For TiH2, the band gap is zero. Cs2TiI6 possesses a band gap of 1.02 eV.